Reported measurements

| composition | static permittivity, experimental |
|---|---|
| KCl (powder, at 63 MHz, powder value converted to compact solid, 291 K) | 4.85 |